formula, source, defect level below the conduction band [meV]
"Si (cubic, donor, for P, 298 K)", experimental, 45
"ZnO (shallow donor, H on O site, hydrogen-annealed red sample, preliminary, for H)", experimental, 45
"GaAs (charge transition -/0, n-type, vacancy isolated or complexed, for As vacancy)", experimental, 30
"GaN (film, donor, approximate thermal activation energy, for Si)", experimental, 30
"GaN (film, donor, Si assignment from binding energy, for Si)", experimental, 28.8
"SiC (film, 3C, donor, for N)", experimental, 54
"Si (double donor, singly ionized (+/2+), ground state 1s(A1), isolated tetrahedral site, for Te)", experimental, 410.8
"GaAs (donor, Ga site, for C)", experimental, 5.9
"Si (neutral donor ground state, for As)", experimental, 53.5
"GaAs (-/0 level, semi-insulating, from thermal emission under 1.42 eV illumination, for As vacancy)", experimental, 65
"SiC (F-43m, film, 3C, donor, from close-pair spectra, for N)", experimental, 54
Ge (for Fe), experimental, 270